Experimental results

## Mn5O8(OH)2 (double-layer, similar to C6)
Experimental results
unit cell: a = 2.85 Å

## WO3 (powder, monoclinic)
Experimental results
unit cell: a = 7.305 Å, b = 7.523 Å, c = 7.689 Å

## Mn2SiO4 (olivine)
Experimental results
unit cell: a = 4.871 Å, b = 10.636 Å, c = 6.232 Å

## CsPbI3 (cubic perovskite)
Experimental results
unit cell: a = 6.289 Å

## Gd5.25Hf1.75O11.375 (hexagonal)
Experimental results
unit cell: a = 9.928 Å, c = 18.273 Å

## AuTi3 (Pm-3n, A15)
Experimental results
unit cell: a = 5.094 Å

## TiBe12 (I4/mmm, Mn12Th type)
Experimental results
unit cell: c = 4.19 Å

## Ba(NO2)2(H2O) (P6122)
Experimental results
unit cell: a = 7.076 Å, c = 17.897 Å

## Ni2In (P63/mmc, NiAs type, composition may deviate from nominal)
Experimental results
unit cell: a = 4.18 Å, c = 5.15 Å

## Na2Ca2Al6Si9O30(H2O)8 (mesolite, pseudo-orthorhombic cell)
Experimental results
unit cell: a = 18.25 Å, c = 6.57 Å

## Tl2Mo6Se6 (P63/m, Tl2Mo6Se6 type)
Experimental results
unit cell: a = 8.918 Å

## Ni0.4Cu0.2Zn0.4Fe2O4 (Fd-3m, powder, spinel)
Experimental results
unit cell: a = 8.392 Å

## Sn (α)
Experimental results
unit cell: a = 6.493 Å

## Cs2(AuBr2)(AuBr4) (I4/mmm, powder, tetragonal distorted perovskite)
Experimental results
unit cell: a = 7.759 Å, c = 11.308 Å

## HgS (α)
Experimental results
unit cell: a = 4.149 Å, c = 9.495 Å

## Cs3Mo2(Mo2O)2(PO4)2(P2O7)4
Experimental results
unit cell: a = 9.511 Å, b = 14.232 Å, c = 6.437 Å

## Cs3Cr2Cl9 (hexagonal cell)
Experimental results
unit cell: a = 7.22 Å, c = 17.93 Å

## ZnS (F-43m, zinc blende)
Experimental results
unit cell: a = 5.403 Å

## La2CoTiO6 (Pm-3m)
Experimental results
unit cell: a = 3.922 Å

## Na7Pr6F31 (R-3, Na7Zr6F31 type, rhombohedral, hexagonal axes, along c)
Experimental results
unit cell: c = 9.677 Å

## FeB (B27, Pbnm setting)
Experimental results
unit cell: a = 4.053 Å, b = 5.495 Å, c = 2.946 Å

## Sc2Fe3Ge (MgZn2 type)
Experimental results
unit cell: a = 5 Å, c = 8.147 Å

## EuS
Experimental results
unit cell: a = 5.96 Å

## NdFe3.3Al8.7 (I4/mmm, ThMn12 type)
Experimental results
unit cell: a = 8.84 Å, c = 5.05 Å

## LaN (Fm-3m, B1)
Experimental results
unit cell: a = 5.305 Å

## NdOBr (P4/nmm, PbFCl type)
Experimental results
unit cell: a = 4.01 Å, c = 7.6 Å

## SO2Cl2
Experimental results
unit cell: a = 15.452 Å, b = 10.336 Å, c = 5.422 Å

## GdN (Fm-3m, NaCl type)
Experimental results
unit cell: a = 4.986 Å

## BaTiO3 (Pm-3m, cubic perovskite)
Experimental results
unit cell: a = 4 Å

## LaAlO3 (R-3c, trigonal)
Experimental results
unit cell: a = 5.386 Å, c = 13.191 Å

## U2Na(PO4)3
Experimental results
unit cell: a = 17.23 Å, b = 6.7 Å, c = 8.03 Å

## Ca2MgAl2BSi4O15(OH) (magnesioaxinite)
Experimental results
unit cell: a = 8.933 Å, b = 9.155 Å, c = 7.121 Å